Values from experiment

Al2O3 (ceramic, hot-pressed, typical value) by measurement -> Young's modulus 400 GPa
TiB2 (film, 1.0 um sputtered coating on WC-Co) by measurement -> Young's modulus 365 GPa